As measured, PbTeO3 (triclinic) is found to have a density of 7.356 g/cm³.

As measured, ZrO2 (P21/c, baddeleyite, natural crystal, 98.9 wt% ZrO2) is found to have a density of 5.72 g/cm³.

As measured, SrTiO3 (cubic) is found to have a density of 5.11 g/cm³.

Mn7(OH)2Si3O12 (leucophenicite) was studied experimentally, and its density equals 3.85 g/cm³.

As measured, ZnS (P63mc, wurtzite, specific gravity of natural mineral) is found to have a density of 4 g/cm³.

As measured, Li2B10O16(H2O)8 is found to have a density of 1.72 g/cm³.

As measured, PuSi is found to have a density of 10.152 g/cm³.

Mg(NH4)(PO4)(H2O)6 (Pmn21, struvite, calculated from unit cell) was studied experimentally, and its density equals 1.7 g/cm³.

As measured, Cu(NH3)4(CuBr2)2 (I4/mmm, X-ray density) is found to have a density of 3.12 g/cm³.

Na3P (P63/mmc, hexagonal, calculated density) was studied experimentally, and its density equals 1.74 g/cm³.

Sr0.98Ba0.02SnO3 (powder, orthorhombic) was studied experimentally, and its density equals 6.58 g/cm³.

As measured, Bi (293 K) is found to have a density of 9.7 g/cm³.

Pd (293 K) was studied experimentally, and its density equals 12.07 g/cm³.

As measured, B (298 K) is found to have a density of 2.28 g/cm³.

As measured, Gd2Co17 (R-3m, Th2Zn17 type, X-ray density) is found to have a density of 8.882 g/cm³.

As measured, Cu5FeS4 (low-bornite, tetragonal, 298 K) is found to have a density of 5.091 g/cm³.